## Pb(Mg0.23333Nb0.46667Ti0.3)O3 (film, thin film, at 1 kHz, along [001])
Experimental results
static permittivity: 1100

## ZnO (P63mc, zincite, clamped, along c)
Experimental results
static permittivity: 8.81

## Al2O3 (film, approximate, atomic layer CVD, in SiO2/Al2O3 gate stack)
Experimental results
static permittivity: 8

## SiO2 (amorphous, fused silica, 100 Hz to 100 kHz, 298 K)
Experimental results
static permittivity: 3.78

## LiTaO3 (X-cut, 112° rotated Y-propagation SAW substrate)
Experimental results
static permittivity: 42

## CaTiO3 (at 1.5 MHz, 294 K)
Experimental results
static permittivity: 140

## Al2O3 (ceramic, α, at 1 MHz)
Experimental results
static permittivity: 9.3

## SbSI (mechanically clamped (constant strain), along c)
Experimental results
static permittivity: 500

## Al2O3 (film, grown by plasma oxidation)
Experimental results
static permittivity: 8

## ZrO2
Experimental results
static permittivity: 20.7

## CdSe (labelled high frequency)
Experimental results
static permittivity: 10

## Pb(Sc0.5Nb0.5)0.57Ti0.43O3 (ceramic, perovskite, constant stress, near morphotropic phase boundary)
Experimental results
static permittivity: 2500